Experimental results

Researchers measured V (75 K) and found that its density is 6.031 g/cm³.
When Eu3Sb4S9 (Pnma) is measured, the density is 5.16 g/cm³.
When Mn is measured, the density is 7.475 g/cm³.
Researchers measured MnF2 and found that its density is 4 g/cm³.
When Mg(UO2)2(AsO4)2(H2O)8 (P4/n, meta-novacekite, X-ray density) is measured, the density is 3.72 g/cm³.
Researchers measured Tm (at STP) and found that its density is 9.318 g/cm³.
When In2Pb4Bi4S13 (orthorhombic, calculated from X-ray cell) is measured, the density is 6.783 g/cm³.
When NaAlSi3O8 (albite, printed as specific gravity) is measured, the density is 2.62 g/cm³.